Sb (at 589 nm) was studied experimentally, and its extinction coefficient equals 5.01.
Ti (at 488 nm) was studied experimentally, and its extinction coefficient equals 2.37.
As measured, Fe (at 1000 nm, 298 K) is found to have an extinction coefficient of 4.35.
As measured, V (at 632.8 nm) is found to have an extinction coefficient of 3.56.
Cu (at 633 nm) was studied experimentally, and its extinction coefficient equals 3.15.
InAs (F-43m, at 413.3 nm, zincblende) was studied experimentally, and its extinction coefficient equals 2.034.
As measured, Ag6In4.4Sb61Te28.6 (film, at 405 nm, crystalline, 298 K) is found to have an extinction coefficient of 3.
As2Se3 (at 591 nm, along a) was studied experimentally, and its extinction coefficient equals 0.13.
H2O (at 52000 nm, ice, 263 K) was studied experimentally, and its extinction coefficient equals 0.27.
As measured, Si (at 413.3 nm) is found to have an extinction coefficient of 0.264.
As measured, SiO2 (amorphous, at 100 nm, fused silica) is found to have an extinction coefficient of 0.8.
Rh (at 563.18 nm) was studied experimentally, and its extinction coefficient equals 5.11.
As measured, Ni (film, at 3.136 nm) is found to have an extinction coefficient of 0.0015.
As measured, Al (film, at 1500 nm, unannealed film, 89% dense, 78 K) is found to have an extinction coefficient of 12.1.
As measured, As2Se3 (amorphous, film, at 3800 nm) is found to have an extinction coefficient of 0.003.
Ni (film, at 397 nm) was studied experimentally, and its extinction coefficient equals 2.57.